Reported measurements

By experiment, one obtains for BiMnO3 a ferroelectric Curie temperature of 476.85 °C.